| composition | quadrupole splitting [mm/s], measured |
|---|---|
| Fe2Mg0.1Al0.1Si4O10(OH)2 (pyrophyllite, tetrahedral Fe3+, 8% of area, for Fe, 298 K) | 0.59 |
| Fe5Zn21 (F-43m, Γ1, site B, approximate, for Fe, 298 K) | 0.56 |
| FeSi (P213, B20 (FeSi type), for Fe, 0 K) | 0.73 |
| Y2FeNbO7 (powder, distorted pyrochlore, outer doublet, one of three Fe sites, for Fe, 298 K) | 2.69 |
| Fe9(PO4)O8 (Fe(4) octahedral Fe(II), first doublet, fit model II, for Fe, 292 K) | 1.3 |
| NH4SnBr3(H2O) (for Sn, 80 K) | 1.01 |
| IrF5 (for Ir, 4.2 K) | 0.74 |
| Sr2Fe0.95Sc0.05ReO6 (Immm, powder, minor doublet, 10% of spectrum, for Fe, 298 K) | 0.75 |
| CaLaBaCu2.97Fe0.03O7 (P4/mmm, doublet B, Fe at Cu(1) site, fivefold pyramidal oxygen coordination, for Fe, 298 K) | 1.17 |
| FeO(OH) (akaganeite (β), paramagnetic inner doublet, O2(OH)4 site, approximate, for Fe) | 0.55 |
| FeNb0.4W0.6O4 (intermediate-valence Fe doublet, for Fe, 77 K) | 1.78 |
| FeSi (doublet component in multiphase sample, for Fe) | 0.48 |
| Tm3Fe5O12 (garnet, 169Tm, c-site, for Tm) | 14.5 |
| PbSnF4 (α, for Sn, 298 K) | 1.56 |
| Na2Mg3Fe2Si8O22(OH)2 (magnesioriebeckite, Fe2+ at M3 site, natural sample, unheated, for Fe, 298 K) | 2.59 |
| CsSn2F5 (for Sn, 80 K) | 2.06 |
| Zn0.3Fe2.7O4 (powder, spinel, octahedral B site, non-magnetic doublet component, for Fe, 298 K) | 0.47 |
| LaFe4P12 (Im-3, filled skutterudite, for Fe, 300 K) | 0.3 |
| Fe0.958C0.042 (bct martensite, Fe first-nearest neighbour to C, for Fe, 298 K) | 0.13 |
| FeTe2 (marcasite, octahedral Fe2+, for Fe, 298 K) | 0.5 |
| SnNb5Se9 (powder, non-superconducting sample, for Sn, 80 K) | 0.36 |
| Mg0.782Fe1.218SiO4 (olivine, for Fe) | 2.9 |
| Ca2AlFeO5 (powder, brownmillerite, site 1 (larger field), magnetically split, for Fe, 77 K) | 0.56 |
| Li0.61Ti0.29Fe2.07O4 (powder, spinel, tetrahedral A site, from magnetic sextet, for Fe, 298 K) | 0.02 |